By experiment, one obtains for Y3Al5O12 (Ia-3d, garnet, Yb-doped, 298 K) a thermal conductivity of 11.2 W/(m K).
Measurements on Cu3AsSe4 (300 K) yield a thermal conductivity of 1.9 W/(m K).
Measurements on Re (200 K) yield a thermal conductivity of 51 W/(m K).
Measurements on Pb (173 K) yield a thermal conductivity of 37.2 W/(m K).